KFe(SO4)2 (at 589 nm, yavapaiite, middle principal value) | experimental | refractive index 1.7
Au (film, at 800 nm) | experimental | refractive index 0.15
Nd2(SO4)3(H2O)8 (at 589 nm, monoclinic, greatest principal value) | experimental | refractive index 1.6
Yb2Si2O7 (at 589 nm, greatest principal value) | experimental | refractive index 1.8
PbF2 (film, at 1000 nm, evaporated) | experimental | refractive index 1.7
Ca2SiO4 (at 589 nm, β (larnite), monoclinic, middle principal value) | experimental | refractive index 1.7
KH2PO4 (at 1000 nm, tetragonal, in the basal plane, 298 K) | experimental | refractive index 1.5
K2C2O6 (greatest principal value) | experimental | refractive index 1.5
Ca2SiO4 (at 589 nm, γ (shannonite), middle principal value) | experimental | refractive index 1.6
Fe (at 886 nm) | experimental | refractive index 3.1
Na3AlF6 (film, at 248 nm) | experimental | refractive index 1.4
As2Se3 (amorphous, at 1200 nm) | experimental | refractive index 2.9
BaHAsO4(H2O) (at 589 nm, single index listed) | experimental | refractive index 1.6
(Pb3MgNb2O9)0.23333(PbTiO3)0.3 (ceramic, at 633 nm) | experimental | refractive index 2.6
PbSeO3 (at 589 nm, molybdomenite, middle principal value) | experimental | refractive index 2.1
Al2(SO4)3(H2O)15 (at 589 nm, alunogen, least principal value) | experimental | refractive index 1.5
NaF (at 2000 nm) | experimental | refractive index 1.3
Al2O3 (R-3c, at 599585 nm, α (sapphire), at 0.5 THz, in the basal plane) | experimental | refractive index 3.1
Co (at 12398 nm, along c) | experimental | refractive index 6.7
Ca3SrAl6SO16 (cubic) | experimental | refractive index 1.6
Ca5H2(AsO4)4(H2O)5 (at 589 nm, vladimirite, greatest principal value) | experimental | refractive index 1.7
Be3Al2Si6O18 (at 589.3 nm, beryl, emerald) | experimental | refractive index 1.6
Y4GeO8 (at 589 nm, least principal value) | experimental | refractive index 1.9
SiO2 (amorphous, at 3245 nm, 1101 K) | experimental | refractive index 1.4
ThAl(UO2)7(PO4)4O2(OH)5(H2O)15 (P-1, at 589 nm, althupite, triclinic, least principal value) | experimental | refractive index 1.6
Cu (at 1550 nm) | experimental | refractive index 0.61
GaP (F-43m, at 545 nm, zinc blende) | experimental | refractive index 3.5
Pb2(CrO4)O (C2/m, at 671 nm, phoenicochroite, least principal value) | experimental | refractive index 2.3
MgF2 (at 200 nm, along c) | experimental | refractive index 1.4
Sr5(PO4)3Cl (at 589 nm, hexagonal, in the basal plane) | experimental | refractive index 1.6
TiO2 (P42/mnm, at 589 nm, rutile, lower of two principal indices) | experimental | refractive index 2.6
CsCl (long-wavelength electronic limit n_inf, extrapolated) | experimental | refractive index 1.6